CoSbS (Pbca, pararammelsbergite type, incongruent, peritectic) was studied experimentally, and its melting point equals 1149 K.
BiSe (hexagonal) was studied experimentally, and its melting point equals 880 K.
Ge1.0064Te was studied experimentally, and its melting point equals 997 K.
As measured, CsSb (P212121) is found to have a melting point of 859 K.
As measured, NH3 (solid) is found to have a melting point of 195.5 K.
As measured, Nb2C is found to have a melting point of 3259 K.
Al2Se3 (P63mc, wurtzite) was studied experimentally, and its melting point equals 1250 K.
As measured, P (white) is found to have a melting point of 317.3 K.
Rh (fcc) was studied experimentally, and its melting point equals 2240 K.
As measured, Rb (Im-3m, bcc) is found to have a melting point of 311.8 K.
Co (β) was studied experimentally, and its melting point equals 1768 K.
Tc was studied experimentally, and its melting point equals 2410 K.
VB2 (P6/mmm) was studied experimentally, and its melting point equals 3032 K.
H2 (solid) was studied experimentally, and its melting point equals 13.81 K.
HgBr2 was studied experimentally, and its melting point equals 511.2 K.